[lab-measured] Cu (polycrystal, oxygen-free copper, 99.9%, 293 to 573 K): linear thermal expansion coefficient = 17.6 10⁻⁶/K
[lab-measured] SiO2 (cristobalite, mean across the alpha-beta transition, 293 to 873 K): linear thermal expansion coefficient = 27.1 10⁻⁶/K
[lab-measured] GdVO4 (I41/amd, zircon, Nd-doped, along c): linear thermal expansion coefficient = 6.3 10⁻⁶/K
[lab-measured] W (180 K): linear thermal expansion coefficient = 3.7 10⁻⁶/K
[lab-measured] Al2TiO5 (along a): linear thermal expansion coefficient = 9.5 10⁻⁶/K
[lab-measured] Ge10As20Te70 (amorphous): linear thermal expansion coefficient = 18 10⁻⁶/K
[lab-measured] Al2O3 (α, lightly Cr-doped (ruby), in the basal plane, 293 to 373 K): linear thermal expansion coefficient = 5.4 10⁻⁶/K
[lab-measured] ZrO2 (monoclinic): linear thermal expansion coefficient = 7.7 10⁻⁶/K